Measured properties

compound	unit cell (measured)
Ca5(SiO4)2(CO3) (spurrite, P21/a setting)	a = 10.46 Å, b = 6.7 Å, c = 14.28 Å
PdSn (oP8)	a = 6.13 Å
FeLu2S4 (Fd-3m, spinel)	a = 10.81 Å
La0.8Ca0.2Cr0.87Co0.1Mn0.03O3 (powder, orthorhombic perovskite)	a = 5.474 Å, b = 7.77 Å, c = 5.524 Å
Zn3GaInS6 (hexagonal)	a = 15.4 Å, c = 12.4 Å
Ni3P (I-4)	a = 8.952 Å, c = 4.388 Å
Al3.92Si1.58Cr0.50O9.79 (powder, mullite, 11.5 wt% Cr2O3, formula from wt% analysis)	a = 7.57 Å, b = 7.712 Å, c = 2.902 Å
MoN (δ, hexagonal)	a = 5.725 Å, c = 5.608 Å
La3Pd23.25B7.93	a = 11.757 Å, b = 10.576 Å, c = 16.066 Å
TaS2 (P-3m1, α, CdI2 type)	a = 3.35 Å, c = 5.86 Å
Ag2F (P-3m1, anti-CdI2 type)	a = 2.996 Å
ZnMn2O4 (tetragonally distorted spinel)	a = 8.092 Å
CuWO3F2	a = 5.223 Å, b = 9.599 Å, c = 3.67 Å
CrN (cubic)	a = 4.14 Å
WRh3 (P63/mmc, ε', D019 Ni3Sn-type)	a = 5.453 Å, c = 4.35 Å
CuInSe2 (I-42d, chalcopyrite)	a = 5.782 Å, c = 11.564 Å
Mn (γ, face-centred tetragonal, 298 K)	a = 3.782 Å, c = 3.54 Å
La4Sb3	a = 9.63 Å
EuO	a = 5.141 Å
Ga2GeO5 (powder, andalusite, 298 K)	a = 8.105 Å, b = 8.275 Å, c = 5.819 Å
NaSmGeO4 (Pbn21 setting)	a = 5.27 Å, b = 11.7 Å, c = 6.5 Å
CuTlS2 (I-42d, chalcopyrite, 298 K)	a = 5.58 Å, c = 11.16 Å
LiH (Fm-3m, NaCl type, 298 K)	a = 4.08 Å
Ca2Mn(AsO4)2(H2O)2 (parabrandtite)	a = 5.89 Å, b = 7.03 Å, c = 5.64 Å
Na0.2Sr0.4Zr2(PO4)3 (R-3, ceramic)	a = 8.74 Å, c = 23.206 Å
Ir4Si5 (Rh4Si5 type)	a = 12.359 Å, b = 3.618 Å, c = 5.88 Å
Pb4Na6(SO4)6F2 (P63/m, apatite)	a = 9.63 Å, c = 7.11 Å
V5Si3 (P63/mcm, D8_8)	a = 7.135 Å, c = 4.842 Å
Ni9As3O16 (aerugite)	a = 10.29 Å, b = 5.95 Å, c = 9.79 Å
FeSi2 (Fm-3m, γ, cubic CaF2 type, metastable phase)	a = 5.43 Å
ErBO3 (π, pseudowollastonite type, 298 K)	a = 11.284 Å, b = 6.526 Å, c = 9.54 Å
Ca6Ba(SiO4)2(SO4)2O (gazeevite)	a = 7.154 Å, c = 25.124 Å